Measurements on LiCaAlF6 (P-31c, lightly Cr-doped, along c) yield a thermal conductivity of 5.14 W/(m K).
By experiment, one obtains for Zn (373 K) a thermal conductivity of 117.3 W/(m K).
Measurements on Al2O3 (ruby, Cr-doped (ruby)) yield a thermal conductivity of 42 W/(m K).
By experiment, one obtains for Th (fcc, 298 K) a thermal conductivity of 54 W/(m K).
Measurements on Al2O3 (ceramic, typical cutting-tool grade, 298 K) yield a thermal conductivity of 17 W/(m K).
Measurements on Si0.7Ge0.3 (p-type, doped thermoelectric alloy, 900 K) yield a thermal conductivity of 4.12 W/(m K).
By experiment, one obtains for Sb (trigonal) a thermal conductivity of 24 W/(m K).
Measurements on As (polycrystal, 400 K) yield a thermal conductivity of 41 W/(m K).
Measurements on Al2O3 (ceramic, 99.8% Al2O3, 0.2% MgO, 96% dense, 873 K) yield a thermal conductivity of 8.37 W/(m K).
By experiment, one obtains for Sn0.89Pb0.11Se (lattice part, p-type, 300 K) a thermal conductivity of 0.87 W/(m K).
By experiment, one obtains for In (polycrystal, 150 K) a thermal conductivity of 94 W/(m K).
Measurements on Ta (fiber, 298 K) yield a thermal conductivity of 55 W/(m K).
Measurements on Ni (99.9% pure, 673 K) yield a thermal conductivity of 58.8 W/(m K).
Measurements on Ti0.9Ta0.1S2 (3.7e+21 carriers per cm³, total, 300 K) yield a thermal conductivity of 1.2 W/(m K).
Measurements on Bi9Sb31Te60 (3.9e+19 carriers per cm³, p-type, 300 K) yield a thermal conductivity of 1.5 W/(m K).
Measurements on Pr (77 K) yield a thermal conductivity of 6.8 W/(m K).